Measurements on PbSe (Fm-3m, cubic) yield an electronic permittivity of 24.
By experiment, one obtains for CuBr an electronic permittivity of 4.
Measurements on KF (square of refractive index) yield an electronic permittivity of 1.9.
By experiment, one obtains for CdS (along a) an electronic permittivity of 5.53.
By experiment, one obtains for Eu3O4 (Pnma, CaFe2O4 type) an electronic permittivity of 4.15.
Measurements on LiBr (Fm-3m, rock salt) yield an electronic permittivity of 3.22.
Measurements on CdS (along c) yield an electronic permittivity of 5.31.
Measurements on Bi2Sr2CaCu2O8 (background value at the 1 eV charge-carrier plasmon energy, in the basal plane) yield an electronic permittivity of 4.8.
Measurements on ZnSiP2 (in the basal plane, 300 K) yield an electronic permittivity of 9.26.
Measurements on RbBr (Fm-3m, rock-salt, square of optical refractive index) yield an electronic permittivity of 2.33.
By experiment, one obtains for LiBr (squared refractive index extrapolated from visible to infinite wavelength) an electronic permittivity of 3.04.
Measurements on BaO yield an electronic permittivity of 3.56.
Measurements on CsF yield an electronic permittivity of 2.16.
Measurements on SiC (approximate, square of refractive index) yield an electronic permittivity of 6.7.
Measurements on GeSe (orthorhombic, along b) yield an electronic permittivity of 21.9.
By experiment, one obtains for Na0.52Ca0.48Al1.48Si2.52O8 (plagioclase (andesine), at optical frequencies) an electronic permittivity of 2.43.
By experiment, one obtains for GaAs (298 K) an electronic permittivity of 10.8.
Measurements on CuGaSe2 (from refractive index squared, 298 K) yield an electronic permittivity of 7.3.
Measurements on PbTe (8.2e+16 carriers per cm³, n-type, 80 K) yield an electronic permittivity of 37.
By experiment, one obtains for LiF (low temperature) an electronic permittivity of 1.93.
By experiment, one obtains for KCl an electronic permittivity of 2.23.
By experiment, one obtains for BaSe an electronic permittivity of 4.41.
Measurements on Na0.43Ca0.57Al1.57Si2.43O8 (plagioclase, at optical frequencies, natural sample) yield an electronic permittivity of 2.45.
By experiment, one obtains for Na0.99Ca0.01Al1.01Si2.99O8 (plagioclase, var. albite, at optical frequencies) an electronic permittivity of 2.34.